By experiment, one obtains for GeTe (amorphous, Tauc gap, 298 K) an optical gap of 0.7 eV. By experiment, one obtains for ZnO (P63mc, film, wurtzite, direct, on sapphire substrate, optical transmission) an optical gap of 3.2 eV. Measurements on BiI3 (film) yield an optical gap of 1.8 eV. Measurements on Fe2TiO5 (powder, heat treated at 1100 C, UV-Vis absorption cut-off) yield an optical gap of 1.7 eV. By experiment, one obtains for NiO (Fm-3m, film, rocksalt, approximate, optical transmission) an optical gap of 3.5 eV. By experiment, one obtains for BiOI (powder, hierarchical microcrystals of nanoplates, 21 nm primary particles, diffuse reflectance) an optical gap of 2.0 eV. By experiment, one obtains for V2O5 (absorption edge, E parallel to b, along b) an optical gap of 2.2 eV. Measurements on EuS (Fm-3m, NaCl type, onset of absorption, approximate, bulk powder or single crystal, optical absorption) yield an optical gap of 1.6 eV.